Laboratory data

When Hf (P63/mmc, hcp, contains 4.1 mass% Zr, 298 K) is measured, the elastic constant C12 is 77 GPa.

When ZnS (cubic) is measured, the elastic constant C12 is 63 GPa.

When NaAlSi3O8 (albite, treated as monoclinic, 298 K) is measured, the elastic constant C12 is 36 GPa.

Researchers measured MgAl2O4 (spinel) and found that its elastic constant C12 is 154 GPa.

Researchers measured SiO2 (α-quartz) and found that its elastic constant C12 is 7.1 GPa.

When PbSe (cubic, 298 K) is measured, the elastic constant C12 is 19 GPa.

When CsI (Pm-3m, CsCl type, 298 K) is measured, the elastic constant C12 is 6.6 GPa.

When AlSb (adiabatic, 298 K) is measured, the elastic constant C12 is 44 GPa.